Values from experiment

Be (conductivity, rounded to integer) was studied experimentally, and its resistivity equals 3.23 μΩ cm.

Gd (298 K) was studied experimentally, and its resistivity equals 120 μΩ cm.

As measured, Ti (α, hcp, 293 K) is found to have a resistivity of 42 μΩ cm.

Pt (thermocouple wire, 293 K) was studied experimentally, and its resistivity equals 10.7 μΩ cm.

As measured, Sb (solid at melting point, 904 K) is found to have a resistivity of 183 μΩ cm.

As measured, Zr (673 K) is found to have a resistivity of 100 μΩ cm.

As measured, Re (P63/mmc, hcp, 1373 K) is found to have a resistivity of 80.5 μΩ cm.

As measured, Mo (293 K) is found to have a resistivity of 5.225 μΩ cm.

As measured, Mg (polycrystal, 273 K) is found to have a resistivity of 4.12 μΩ cm.

Al (bulk metal, 293 K) was studied experimentally, and its resistivity equals 2.82 μΩ cm.

As measured, Hf (P63/mmc, hcp, 298 K) is found to have a resistivity of 32.4 μΩ cm.

As measured, Au (fine gold, 293 K) is found to have a resistivity of 2.2 μΩ cm.